With a bandgap of about 6.0 eV, Y3Sc2Al3O12 is an insulator.

The conduction band of RbPb2Nb3O10 lies 2.6 eV above its valence band.